Laboratory data

TeCl4 (shortest primary bond, Te2 site, for Te-Cl) was studied experimentally, and its bond length equals 2.3 Å.
As measured, NaVSe2 (for V-Se) is found to have a bond length of 2.59 Å.
As measured, CsV3O8 (P21/m, monoclinic, apical bond of first type of VO5 square pyramid, for V-O) is found to have a bond length of 1.52 Å.
As measured, TlBa2CaCu2O7 (equatorial Cu-O, for Cu-O) is found to have a bond length of 1.929 Å.
In2Mo6Se6 (P63/m, Tl2Mo6Se6 type, shortest of the cation-chalcogen distances, for In-Se) was studied experimentally, and its bond length equals 3.349 Å.
Li12Si7 (Pnma, for Li-Li) was studied experimentally, and its bond length equals 2.546 Å.
As measured, CdTe (F-43m, zincblende, for Cd-Te) is found to have a bond length of 2.806 Å.
XeF2 (solid, for Xe-F) was studied experimentally, and its bond length equals 2 Å.
As measured, Tl (P63/mmc, hcp, for Tl-Tl) is found to have a bond length of 3.41 Å.
As measured, SiO2 (Cc, α-tridymite, Si8 site, mean over SiO4 tetrahedron, for Si-O) is found to have a bond length of 1.59 Å.
As measured, Rb2Pt(CN)4Br2 (P21/c, for Pt-C) is found to have a bond length of 2.006 Å.
BaIrO3 (C2/m, 5H, mean over Ir2 octahedron, for Ir-O, 298 K) was studied experimentally, and its bond length equals 2.072 Å.
As measured, Y3Fe5O12 (Ia-3d, garnet, octahedral (a) site Fe, for Fe-O) is found to have a bond length of 2.01 Å.
BaFe12O19 (M-type hexaferrite, Fe 4f2 site to O5, for Fe-O) was studied experimentally, and its bond length equals 1.969 Å.
Ba3Cu2O4Cl2 (Pmma, Cu2 site, for Cu-Cl, 127 K) was studied experimentally, and its bond length equals 2.565 Å.
CeP5O14 (P21/c, monoclinic I, mean over coordination polyhedron, for Ce-O) was studied experimentally, and its bond length equals 2.475 Å.
AlB2 (P6/mmm, hP3-AlB2 type, for Al-B) was studied experimentally, and its bond length equals 2.373 Å.
As measured, PdP2 (C2/c, PdP2 type, one of two bonds, for P-P, 298 K) is found to have a bond length of 2.201 Å.
As measured, GeO2 (P42/mnm, rutile type, mean over MO6 octahedron, for Ge-O) is found to have a bond length of 1.882 Å.
Yb3Fe5O12 (Ia-3d, garnet, dodecahedral site, shorter of two distances, for Yb-O) was studied experimentally, and its bond length equals 2.335 Å.
Ga2MgO4 (Fd-3m, spinel, for Ga-O) was studied experimentally, and its bond length equals 1.94 Å.
ZnI2 (for Zn-I) was studied experimentally, and its bond length equals 2.645 Å.
CrS (mS8, shortest Cr-Cr distance, for Cr-Cr) was studied experimentally, and its bond length equals 3.04 Å.
As measured, NaCl (possibly extrapolated to 0 K, for Na-Cl) is found to have a bond length of 2.79 Å.